ZrBe13 has a band gap of 0 eV. It is a metal.

Zirconium monosulfide (ZrS) is metallic, so its band gap is 0 eV.

ZrCo2Zn20 has no band gap: it is a metal.

What is the band gap of ZrZn2? It has none, as it is a metal.